Reported measurements

UNi5 (PdBe5 type) by measurement -> unit cell a = 6.783 Å
SrI2(H2O)6 (P-31m, trigonal) by measurement -> unit cell c = 4.29 Å
Y5Ge3 (P63/mcm, D8_8) by measurement -> unit cell a = 8.46 Å, c = 6.36 Å
NaCa2.5(Al6Si10O32)(H2O)13 (garronite) by measurement -> unit cell a = 9.85 Å, c = 10.32 Å
Cu2GeSe3 (monoclinic, large cell, beta near 91 deg) by measurement -> unit cell a = 23.56 Å, b = 7.829 Å, c = 11.19 Å
Ag2S (Im-3m, β, argentite, 523 K) by measurement -> unit cell a = 4.891 Å
YbNiB4 (YCrB4 type, 298 K) by measurement -> unit cell a = 5.864 Å
Xe (Fm-3m, fcc) by measurement -> unit cell a = 6.35 Å
Sr (P63/mmc, β, hcp, high-temperature phase, stable above 486 K) by measurement -> unit cell a = 4.28 Å, c = 7.05 Å
WSi2 (hexagonal) by measurement -> unit cell a = 4.614 Å, c = 6.414 Å
LaAl2 (Fd-3m, Cu2Mg type (C15)) by measurement -> unit cell a = 8.12 Å
Li2S (Fm-3m, cubic) by measurement -> unit cell a = 5.721 Å
Sr (Im-3m, γ, bcc, high-temperature phase) by measurement -> unit cell a = 4.84 Å
W6Fe6C (Fd-3m, eta (filled Ti2Ni type)) by measurement -> unit cell a = 10.934 Å
Ge4Sb2Se7 (cubic) by measurement -> unit cell a = 5.655 Å
La0.5Ca0.5MnO3 (GdFeO3 type, Pnma setting) by measurement -> unit cell a = 5.418 Å, b = 7.639 Å, c = 5.427 Å
Pb3(SeO3)Cl4(H2O) (orlandiite, triclinic) by measurement -> unit cell c = 9.241 Å
Pb3Sb2S6 (monoclinic) by measurement -> unit cell a = 21.626 Å, b = 11.409 Å, c = 7.876 Å
YRh3 (P63/mmc, CeNi3 type) by measurement -> unit cell a = 5.23 Å
CeBa2ZrO5.5 (Fm-3m) by measurement -> unit cell a = 8.55 Å
Cu2FeGeTe4 (orthorhombic) by measurement -> unit cell a = 7.656 Å, b = 6.567 Å, c = 6.506 Å
Fe3Al2Si3O12 (Ia-3d, almandine (garnet)) by measurement -> unit cell a = 11.47 Å
MnO(OH) (manganite) by measurement -> unit cell a = 8.84 Å, b = 5.23 Å, c = 5.74 Å
SrTl (Pm-3m, B2) by measurement -> unit cell a = 4.038 Å